Reported measurements

## TbMn6Sn5.4Ga0.6 (Sn-2d site, moments along c, for Sn, 167 K)
Experimental results
hyperfine field: 29.91 T

## Fe0.8Cu0.2 (bcc, average over distribution, nanocrystalline metastable alloy, for Fe, 78 K)
Experimental results
hyperfine field: 31.87 T

## CoGaFeO4 (Fd-3m, spinel, octahedral B site, mean value, zero applied field, low temperature, for Fe)
Experimental results
hyperfine field: 53.3 T

## CuFeS2 (chalcopyrite, first of two fitted Fe sites, natural sample, for Fe, 110 K)
Experimental results
hyperfine field: 36.5 T

## Fe65Al30B5 (Fm-3m, D0_3, mean of distribution, no external field, for Fe)
Experimental results
hyperfine field: 19.8 T

## CeCo3.8Fe0.2B (6i site, second of two environments, for Co, 4.2 K)
Experimental results
hyperfine field: 1 T

## Fe2O3 (R-3c, hematite, natural sample, slightly Al-substituted, for Fe, 298 K)
Experimental results
hyperfine field: 51.7 T

## BaFe2As2 (As site, antiferromagnetic state, for As)
Experimental results
hyperfine field: 1.5 T

## Gd3Fe62B14 (subspectrum Fe1, site not assigned, multiphase sample, for Fe, 300 K)
Experimental results
hyperfine field: 23.2 T

## Dy2Co7B3 (Co 6i1 site, second of two signals, for Co, 4.2 K)
Experimental results
hyperfine field: 4.97 T

## Fe (Im-3m, α, dilute 111Cd probe on substitutional Fe site, negative sign, for Cd, 298 K)
Experimental results
hyperfine field: 38.4 T

## Fe2O3 (R-3c, hematite, corrosion product in mixed deposit, for Fe, 300 K)
Experimental results
hyperfine field: 51.56 T

## Er (P63/mmc, hcp, extrapolated to 0 K, for Er, 0 K)
Experimental results
hyperfine field: 775 T

## Fe (dilute impurity in iron host, for Re)
Experimental results
hyperfine field: 75 T

## Gd0.1La0.9Co5H3.2 (for Gd)
Experimental results
hyperfine field: 36.6 T

## BaFe10Mn2O19 (powder, hexaferrite, 12k site, component 2, for Fe, 300 K)
Experimental results
hyperfine field: 38.9 T